| formula | formation enthalpy [kcal/mol], measured |
|---|---|
| MgTl (298 K) | -12 |
| MnSiO3 (rhodonite, 298 K) | -315.6 |
| NbBr5 (298 K) | -133 |
| PuF4 (298 K) | -425 |
| ZrH2 (298 K) | -40.5 |
| SnO | -66.2 |